Measured properties

When CoGa (Pm-3m, B2) is measured, the unit cell is a = 2.86 Å. Researchers measured Fe3C (orthorhombic) and found that its unit cell is a = 4.514 Å, b = 5.079 Å, c = 6.73 Å. Researchers measured CoMnSnO4 (Fd-3m, spinel) and found that its unit cell is a = 8.68 Å. Researchers measured Ta (polycrystal, 298 K) and found that its unit cell is a = 3.296 Å. When Sb2Te3 (R-3m, tellurantimony) is measured, the unit cell is a = 4.258 Å, c = 30.516 Å. Researchers measured NbN (powder, hexagonal) and found that its unit cell is a = 2.952 Å. Researchers measured CsGa(SO4)2(H2O)12 (Pa-3, H4_13) and found that its unit cell is a = 12.401 Å. Researchers measured Ru11B8 (orthorhombic) and found that its unit cell is a = 11.6 Å, b = 11.34 Å, c = 2.83 Å. Researchers measured NpRu2 (Fd-3m, cubic Laves phase (MgCu2 type)) and found that its unit cell is a = 7.446 Å. When Li0.24PbTiS3 (lithium-intercalated PbTiS3, monoclinic) is measured, the unit cell is a = 5.82 Å, b = 5.75 Å, c = 23.84 Å. Researchers measured UGa5Ru (P4/mmm, HoGa5Co type) and found that its unit cell is c = 6.8 Å. Researchers measured Nd1.1313Fe4B4 (rare-earth sublattice subcell of composite structure, 298 K) and found that its unit cell is c = 3.451 Å. When Zn(OH)1.5F0.5 (C6 type (CdI2), disordered layer stacking) is measured, the unit cell is a = 3.19 Å, c = 4.65 Å. Researchers measured KCl (fcc) and found that its unit cell is a = 6.29 Å. When SiC (hexagonal, long-period hexagonal polytype, not 2H wurtzite) is measured, the unit cell is a = 3.081 Å, c = 15.1 Å. When Cu2NiSn3S8 (cubic) is measured, the unit cell is a = 10.302 Å. Researchers measured ScAlO3 (GdFeO3-type perovskite, ambient conditions) and found that its unit cell is a = 4.936 Å, b = 5.231 Å, c = 7.201 Å. Researchers measured Pt3O4 (primitive cubic) and found that its unit cell is a = 5.585 Å. When PuRh3C (Pm-3m, filled Cu3Au (perovskite) type) is measured, the unit cell is a = 4.098 Å. Researchers measured Na3PbB(PO3OH)4 (tetragonal) and found that its unit cell is a = 6.918 Å, c = 27.309 Å. Researchers measured LiFe0.85Zn0.15SO4F (orthorhombic) and found that its unit cell is a = 7.542 Å, b = 6.475 Å, c = 7.309 Å. Researchers measured In2(WO4)3 and found that its unit cell is b = 13.04 Å. When CaMn(CO3)2 (R-3, kutnahorite (dolomite type)) is measured, the unit cell is a = 4.873 Å, c = 16.349 Å. When KMgF3 (Pm-3m, cubic perovskite) is measured, the unit cell is a = 3.979 Å.